## V2O3 (karelianite)
Measured results
melting point: 1980 °C

## Ti3O5 (monoclinic)
Measured results
melting point: 1780 °C

## BaZnF4 (Cmc21)
Measured results
melting point: 745 °C

## P7N7F14
Measured results
melting point: -61 °C

## Mo5Si3 (I4/mcm, D8m)
Measured results
melting point: 2160 °C

## Gd(NO3)3(H2O)6
Measured results
melting point: 91 °C

## Ti0.62Zr0.38 (bcc β, congruent melting minimum)
Measured results
melting point: 1540 °C

## Ba3(AsO4)2
Measured results
melting point: 1600 °C

## HfV2
Measured results
melting point: 1500 °C

## La2C3 (incongruent (peritectic))
Measured results
melting point: 1420 °C

## P (violet, under pressure, sublimes at 1 atm)
Measured results
melting point: 590 °C

## Rb3BeF5
Measured results
melting point: 740 °C

## PoBr4 (fcc, in Br2 vapour)
Measured results
melting point: 324 °C

## K6Nb44O113 (incongruent)
Measured results
melting point: 1280 °C

## GaCl3
Measured results
melting point: 78 °C

## PtSn2 (incongruent)
Measured results
melting point: 743 °C